Experimental results

In the laboratory, Be (P63/mmc, hcp, adiabatic, 298 K) shows an elastic constant C33 of 354.2 GPa.
In the laboratory, AlPO4 (berlinite) shows an elastic constant C33 of 87.2 GPa.